Measured properties

composition & method & core-level binding energy [eV] \\
\hline
Ba0.9Ca0.1Mn0.7Cu0.3O3 (Mn 2p3/2, deconvoluted Mn(III) component, nominal composition, for Mn) & experiment & 641.4 \\
TiO2 (film, O 1s, fitted component of mixed oxynitrided surface layer, for O) & experiment & 529.76 \\
C3N4 (powder, graphitic, 1s, bridging N, adventitious C 1s at 284.8 eV, for N, 298 K) & experiment & 399.2 \\
AgIO4 (powder, 3d3/2, for Ag) & experiment & 373.6 \\
Cu2Mo3O10 (2p3/2, for Cu) & experiment & 931.6 \\
Si (2p3/2, for Si) & experiment & 99.4 \\
W (5s, for W) & experiment & 74 \\
Gd2O3 (1s, referenced to C 1s at 285.0 eV, for O) & experiment & 529.3 \\
MnO2 (γ, Mn 2p3/2, for Mn) & experiment & 642.2 \\
MgF2 (2p, for Mg) & experiment & 50.9 \\
Pr2(SO4)3(H2O)8 (3d3/2, relative to vacuum level, for Pr) & experiment & 960.8 \\
U3O8 (4f5/2, U4+ component from peak fit, for U) & experiment & 392.5 \\
Ba0.9Sr0.1MnO3 (powder, 2H hexagonal perovskite, Mn 2p3/2, surface Mn(III) component; minor secondary phases present, for Mn) & experiment & 641.4 \\
KIO3 (3p, charging-corrected, relative to vacuum, for K) & experiment & 21.7 \\
C (graphite, 1s, surface cleaved in vacuum, for C) & experiment & 284.5 \\
TiC (Ti 2p, lowest-energy peak, TiC interlayer in graphite/Cu composite, for Ti) & experiment & 454.9 \\